formula & method & Poisson's ratio \\
\hline
SiO2 (amorphous, Type III, wet synthetic) & experiment & 0.17 \\
Bi6Cu2Se3.2Br0.8O6 (polycrystal) & experiment & 0.27 \\
Be (hexagonal close-packed) & experiment & 0.039 \\
SiO2 (α-quartz) & experiment & 0.077 \\
SiC (ceramic, direct sintered, density 3.147 g/cm3) & experiment & 0.16 \\
ZnS (ceramic, polycrystal average computed from measured single-crystal data, 293 K) & experiment & 0.31 \\
Pt (annealed, 773 K) & experiment & 0.4 \\
WC (ceramic, hot-pressed, W2C second phase present) & experiment & 0.2 \\
Pb (291 K) & experiment & 0.44 \\
ZnS (multispectral-grade CVD) & experiment & 0.28 \\
Sm2SrAl2O7 & experiment & 0.22 \\
Gd2O3 (293 K) & experiment & 0.28 \\